Values from experiment

compound, source, formation enthalpy [kJ/mol]
Ni3P, experimental, -220
"MoO3 (MoO3 type, 298 K)", experimental, -745.6
"Sc2O2S (P63/mmc, hexagonal, 298 K)", experimental, -1828
"MgO (microcrystalline, 298 K)", experimental, -597.69
MoCl2, experimental, -289
"Zn3N2 (cubic, 298 K)", experimental, -22.6
K2TiCl6, experimental, -1747
"Ca3Bi2 (La2O3 type (D5_2), 298 K)", experimental, -448